Measured properties

compound	magnetic order (lab-measured)
Eu8Ga16Ge30	ferromagnetic